## Na2HAsO4(H2O)12 (at 671 nm, least principal value)
Measured results
refractive index: 1.442

## SiO2 (at 589 nm, coesite, greatest principal value, 293 K)
Measured results
refractive index: 1.599

## MnSO4(H2O)5 (at 589 nm, jokokuite, least principal value)
Measured results
refractive index: 1.498

## MgCO3(H2O)5 (P21/m, at 589 nm, lansfordite, middle principal value)
Measured results
refractive index: 1.468

## CaSe (at 555 nm)
Measured results
refractive index: 2.292

## ZnS (F-43m, zincblende, average index)
Measured results
refractive index: 2.37

## GaP (at 500 nm, 298 K)
Measured results
refractive index: 3.59

## LiNbO3 (R3c, at 633 nm, congruent composition, in the basal plane)
Measured results
refractive index: 2.286

## PbCO3 (Pnma, at 636.4 nm, cerussite, middle principal value)
Measured results
refractive index: 2.0598

## NaF (extrapolated to infinite wavelength)
Measured results
refractive index: 1.32

## Ag2SO4(NH3)4 (P-421c, along c, 293 K)
Measured results
refractive index: 1.6899

## BiFeO3 (film, at 635 nm, approximate, on quartz, grown at 700 °C)
Measured results
refractive index: 2.6